{"formula": "Ba1.14Mo8O16 (triclinic, Mo(2)-O(3), regular clusters, for Mo-O)", "source": "experimental", "bond length [Å]": 2.023}